Values from experiment

Al2O3 (sapphire, 298 K) was studied experimentally, and its thermal conductivity equals 34.6 W/(m K).
Bi (near room temperature) was studied experimentally, and its thermal conductivity equals 7.86 W/(m K).
Cu2O (Pn-3m, cuprite, 299 K) was studied experimentally, and its thermal conductivity equals 5.58 W/(m K).
As measured, Be (commercially pure, 293 K) is found to have a thermal conductivity of 194 W/(m K).
BeO (ceramic, density 2.9 g/cm3) was studied experimentally, and its thermal conductivity equals 200 W/(m K).
Nb (at STP) was studied experimentally, and its thermal conductivity equals 52 W/(m K).
Mo (fiber, 298 K) was studied experimentally, and its thermal conductivity equals 145 W/(m K).
As measured, BN (polycrystal, hexagonal, pyrolytic (CVD), textured, in the basal plane, 473 K) is found to have a thermal conductivity of 60 W/(m K).
As measured, LuAlO3 (Pnma, perovskite, undoped, approximate literature average) is found to have a thermal conductivity of 11 W/(m K).
Sr8Ga16Ge30 (Pm-3n, type I clathrate, lattice part, 10 K) was studied experimentally, and its thermal conductivity equals 1.1 W/(m K).
Eu0.2Yb0.2Ca0.6Mg2Bi2 (P-3m1, CaAl2Si2 type, total, p-type, approximate value, 298 K) was studied experimentally, and its thermal conductivity equals 1.5 W/(m K).
As measured, Cs (high purity, 4 K) is found to have a thermal conductivity of 112 W/(m K).
Ga2O3 (β, undoped, along [100], 298 K) was studied experimentally, and its thermal conductivity equals 12.2 W/(m K).
As measured, C (diamond, undoped, 298 K) is found to have a thermal conductivity of 2000 W/(m K).
B4C was studied experimentally, and its thermal conductivity equals 27.6 W/(m K).
Fe2O3 (hematite, 293 K) was studied experimentally, and its thermal conductivity equals 11.28 W/(m K).
As measured, C (Fd-3m, diamond, 298 K) is found to have a thermal conductivity of 1000 W/(m K).
CaCO3 (calcite, along c, 273 K) was studied experimentally, and its thermal conductivity equals 5.52 W/(m K).
Cu0.686Zn0.314 (brass, 68 wt% Cu, 32 wt% Zn, 77 K) was studied experimentally, and its thermal conductivity equals 53 W/(m K).
Si (298 K) was studied experimentally, and its thermal conductivity equals 146 W/(m K).
As measured, Mo2B5 (R-3m, Mo2B5 type) is found to have a thermal conductivity of 50 W/(m K).
As measured, Bi2Te2.925Se0.075 (lattice part, n-type, in the basal plane, 298 K) is found to have a thermal conductivity of 1.27 W/(m K).
As measured, Ni2Si (298 K) is found to have a thermal conductivity of 25 W/(m K).
As measured, Cu (highest-purity specimen, 600 K) is found to have a thermal conductivity of 383 W/(m K).